{"formula": "NH4H2PO4 (I-42d)", "source": "experimental", "unit cell": "a = 7.5 Å, c = 7.55 Å"}
{"formula": "BaAl2(CO3)2(OH)4(H2O)3 (hydrodresserite)", "source": "experimental", "unit cell": "a = 9.75 Å, b = 10.41 Å, c = 5.63 Å"}
{"formula": "ZrBr3 (powder, hexagonal)", "source": "experimental", "unit cell": "a = 6.75 Å, c = 6.31 Å"}
{"formula": "LaC2 (I4/mmm, CaC2 type)", "source": "experimental", "unit cell": "a = 3.93 Å, c = 6.57 Å"}